As measured, Cd1.5Ca1.5Al2Ge3O12 (Ia-3d, powder, garnet) is found to have a density of 5.15 g/cm³.
S (Fddd, α) was studied experimentally, and its density equals 2.069 g/cm³.
As measured, KAlSi3O8 (monoclinic, synthetic high-temperature alkali feldspar series) is found to have a density of 2.558 g/cm³.
Pb (printed as specific gravity) was studied experimentally, and its density equals 11.5 g/cm³.